Experimental results

Q: What density has been measured for Na (Im-3m, bcc, 293 K)?
A: 0.966 g/cm³.

Q: What density has been measured for K6Ce4(SO4)9(H2O)8 (C2/c, monoclinic, 298 K)?
A: 3.05 g/cm³.

Q: What density has been measured for Cu3AsS4 (enargite, from specific gravity)?
A: 4.45 g/cm³.

Q: What density has been measured for Al2O3 (ceramic, 99.9% pure, translucent)?
A: 3.99 g/cm³.

Q: What density has been measured for Os (P63/mmc, polycrystal, hcp, arc-melted button)?
A: 22.57 g/cm³.

Q: What density has been measured for B4C (ceramic, sintered and HIPed, porosity below 0.5%, 22.5 mass% C (slight carbon excess))?
A: 2.51 g/cm³.

Task: give the experimental result for ZnS (β).
Answer: density 4.14 g/cm³

Q: What density has been measured for YB22C2N (trigonal, calculated from X-ray cell)?
A: 2.97 g/cm³.

Q: What density has been measured for NiF2 (298 K)?
A: 4.814 g/cm³.

Task: give the experimental result for MnO(OH) (P21/c, manganite).
Answer: density 4.3 g/cm³

Q: What density has been measured for ThOTe (P4/nmm, PbFCl type, X-ray density)?
A: 9.72 g/cm³.

Task: give the experimental result for HfC0.94.
Answer: density 12.68 g/cm³